As measured, Se (amorphous, average nearest-neighbour distance in glass, for Se-Se) is found to have a bond length of 2.36 Å.

Gd (for Gd-Gd) was studied experimentally, and its bond length equals 3.554 Å.

IrSn2 (Fm-3m, fluorite, for Ir-Sn) was studied experimentally, and its bond length equals 2.74 Å.

Co (P63/mmc, hexagonal closest packed (A3), shorter of two near-neighbour distances, for Co-Co) was studied experimentally, and its bond length equals 2.499 Å.

LiTaO3 (R3c, shorter Li-O bonds, for Li-O) was studied experimentally, and its bond length equals 2.041 Å.

As measured, K2CrOH(CrO4)2 (P21/m, shortest Cr-O, tetrahedral Cr(VI) site, for Cr-O) is found to have a bond length of 1.593 Å.

As measured, NdCo4B4 (P42/n, NdCo4B4 type, for Co-Co) is found to have a bond length of 2.46 Å.

UGaNi (P-62m, Fe2P type, for U-Ni) was studied experimentally, and its bond length equals 2.8 Å.

Ca2SiO4 (Pnma, olivine, mean over the M2 octahedron, for Ca-O) was studied experimentally, and its bond length equals 2.392 Å.

Ag3PO4 (average, for P-O) was studied experimentally, and its bond length equals 1.51 Å.

As measured, TiC (for Ti-C) is found to have a bond length of 2.159 Å.

Ti50Ni25Cu25 (austenite, Ni K-edge fit, for Ni-Ti, 343 K) was studied experimentally, and its bond length equals 2.571 Å.

KFeF3 (perovskite, for Fe-F) was studied experimentally, and its bond length equals 2.06 Å.

As measured, ErBO3 (C2/c, π, pseudowollastonite type, shortest bond, B2 site, for B-O, 293 K) is found to have a bond length of 1.439 Å.

As measured, Ca5Si6O17(H2O)5 (clinotobermorite, MDO2 polytype, average over Ca-O polyhedra, refined structure, for Ca-O) is found to have a bond length of 2.491 Å.

Cr5O12 (Cr(VI), tetrahedral, for Cr-O) was studied experimentally, and its bond length equals 1.65 Å.

KYb(PO3)4 (P21/c, monoclinic, average, 7-coordinate Yb, for Yb-O) was studied experimentally, and its bond length equals 2.27 Å.

Pu (δ (fcc), for Pu-Pu) was studied experimentally, and its bond length equals 3.28 Å.

As measured, Cs2MnF5(H2O) (Cmm2, terminal F, for Mn-F) is found to have a bond length of 1.84 Å.

As measured, Ca3Al2Si3O12 (Ia-3d, garnet (grossular), mean over coordination polyhedron, for Al-O) is found to have a bond length of 1.921 Å.

As measured, Ga2O3 (β, tetrahedral Ga site, for Ga-O) is found to have a bond length of 1.83 Å.

AuSe (C2/m, β, Au(I) site, for Au-Se) was studied experimentally, and its bond length equals 2.43 Å.

ThCl4 (I41/amd, β, shorter of two Th-Cl distances, for Th-Cl) was studied experimentally, and its bond length equals 2.72 Å.

As measured, Na2Si2O5 (α, mean, bridging oxygen, for Si-O) is found to have a bond length of 1.63 Å.